Measured properties

In the laboratory, CaO (atomization enthalpy at 298 K, from measured heats, 298 K) shows a cohesive energy of 5.46 eV per atom. In the laboratory, Fe (heat of sublimation at 298 K, 298 K) shows a cohesive energy of 4.34 eV per atom. In the laboratory, La (P63/mmc, dhcp) shows a cohesive energy of 4.4 eV per atom. According to lab measurements, LiCl (Fm-3m, NaCl structure) has a cohesive energy of 3.56 eV per atom. In the laboratory, Ta (0 K) shows a cohesive energy of 8.089 eV per atom. In the laboratory, Ca (Fm-3m, fcc) shows a cohesive energy of 1.83 eV per atom. In the laboratory, Au (sublimation energy at 0 K, 0 K) shows a cohesive energy of 3.94 eV per atom. According to lab measurements, InAs (F-43m, zincblende) has a cohesive energy of 3.13 eV per atom. In the laboratory, Ti shows a cohesive energy of 4.8 eV per atom. According to lab measurements, W (0 K) has a cohesive energy of 8.74 eV per atom. According to lab measurements, Ru (tabulated as surface binding energy, taken equal to cohesive energy) has a cohesive energy of 6.74 eV per atom. In the laboratory, GaF3 shows a cohesive energy of 4.35 eV per atom. According to lab measurements, Ra (Im-3m, bcc) has a cohesive energy of 1.66 eV per atom. According to lab measurements, Ga (sublimation enthalpy to monatomic gas at 298 K, 298 K) has a cohesive energy of 2.8187 eV per atom. According to lab measurements, K (heat of sublimation at 25 C, 298 K) has a cohesive energy of 0.93 eV per atom. In the laboratory, I (orthorhombic) shows a cohesive energy of 1.11 eV per atom. According to lab measurements, W (heat of sublimation) has a cohesive energy of 8.68 eV per atom. According to lab measurements, Sn (Fd-3m, diamond) has a cohesive energy of 3.2 eV per atom. According to lab measurements, Pd (standard sublimation enthalpy) has a cohesive energy of 3.91 eV per atom. According to lab measurements, Li (bcc) has a cohesive energy of 1.63 eV per atom. In the laboratory, NiZr (Cmcm, B33 (CrB type)) shows a cohesive energy of 5.88 eV per atom. In the laboratory, GaP (bulk 3D crystal) shows a cohesive energy of 3.56 eV per atom. According to lab measurements, GeSe2 has a cohesive energy of 3.14 eV per atom. According to lab measurements, Mg (hcp) has a cohesive energy of 1.52 eV per atom. In the laboratory, RuSe2 shows a cohesive energy of 4.59 eV per atom. According to lab measurements, Ni (sublimation enthalpy at 298 K, 298 K) has a cohesive energy of 4.6 eV per atom. In the laboratory, Sn (0 K) shows a cohesive energy of 3.13 eV per atom. In the laboratory, IrBr3 shows a cohesive energy of 3.06 eV per atom. In the laboratory, LiF (Fm-3m, NaCl structure) shows a cohesive energy of 4.26 eV per atom. In the laboratory, W shows a cohesive energy of 8.74 eV per atom. In the laboratory, Zr (0 K) shows a cohesive energy of 6.32 eV per atom. According to lab measurements, C (P63/mmc, graphite) has a cohesive energy of 7.39 eV per atom.